CdTe (300 K) | experimental | hole mobility 0.0065 m²/(V s)
AlSb (pure, 300 K) | experimental | hole mobility 0.042 m²/(V s)
PbSe (Fm-3m, NaCl type, 300 K) | experimental | hole mobility 0.15 m²/(V s)
Ge (Fd-3m, diamond, lattice mobility, 298 K) | experimental | hole mobility 0.18 m²/(V s)
TlCl (approximate, low-temperature saturation value below 10 K, Hall) | experimental | hole mobility 5 m²/(V s)
Bi0.92Sb0.08 (3.2e+17 carriers per cm³, cyclotron mobility, magnetic field along x3 (trigonal), p-type, 0.01% Sn, 77 K) | experimental | hole mobility 0.56 m²/(V s)
Ge (intrinsic, 300 K) | experimental | hole mobility 0.17 m²/(V s)
Bi (in the basal plane, 300 K) | experimental | hole mobility 0.77 m²/(V s)
GaAs (lattice-limited, impurity-free crystal, 300 K) | experimental | hole mobility 0.05 m²/(V s)
SiC (4H) | experimental | hole mobility 0.01 m²/(V s)
Si (Fd-3m, diamond cubic, lightly doped) | experimental | hole mobility 0.0475 m²/(V s)
Ge (p-type, 300 K) | experimental | hole mobility 0.18 m²/(V s)
Bi0.95Sb0.05 (1.4e+17 carriers per cm³, undoped, T-point holes, tensor component mu11, in the basal plane, 80 K) | experimental | hole mobility 11.2 m²/(V s)
Si (Fd-3m, diamond, highest reported value, Hall, 300 K) | experimental | hole mobility 0.05 m²/(V s)
InSb (light holes, 295 K) | experimental | hole mobility 3 m²/(V s)
Si (Fd-3m, diamond, lattice mobility, 298 K) | experimental | hole mobility 0.04 m²/(V s)